Measured properties

According to lab measurements, Fe2P2O7 (P1, to bridging oxygen of diphosphate, for P-O, 298 K) has a bond length of 1.62 Å. In the laboratory, NiCl2(H2O)4 (P4/mmm, tetragonal, Ni to water in Ni(H2O)6 octahedra, for Ni-O) shows a bond length of 2.13 Å. According to lab measurements, BiF5 (terminal F, for Bi-F) has a bond length of 1.9 Å. In the laboratory, TiCr2 (γ1, cubic low-temperature form, for Ti-Cr) shows a bond length of 2.88 Å. In the laboratory, Ba2YCu3O6.5 (Ba-O(1), for Ba-O) shows a bond length of 2.769 Å. In the laboratory, KCl (for K-Cl) shows a bond length of 3.13 Å. In the laboratory, Ca2P2O7(H2O)2 (P-1, mean over second distinct CaO7 group, for Ca-O) shows a bond length of 2.46 Å. According to lab measurements, YBa2Cu3O6 (P4/mmm, tetragonal, Cu(2)-O(2) in-plane bond, for Cu-O) has a bond length of 1.94 Å. In the laboratory, ZrS2 (CdX2 type, for Zr-S) shows a bond length of 2.56 Å. In the laboratory, MoS2 (for Mo-S) shows a bond length of 2.4 Å. According to lab measurements, ThPt4Ge12 (Im-3, filled skutterudite, for Th-Ge) has a bond length of 3.321 Å. In the laboratory, IrSb3 (Im-3, skutterudite, shorter edge of anion ring, for Sb-Sb, 298 K) shows a bond length of 2.85 Å.